Values from experiment

Experiments find that K4P2O7 has a density of 2.33 g/cm³. Experiment gives Th2NOSb (I4/mmm, (Na0.25Bi0.75)2O2Cl type, oxygen saturated) a density of 9.76 g/cm³.